Going from AgTlSe₂ to CuSe₃Br, the gap rises from 0.72 eV to 2.0 eV.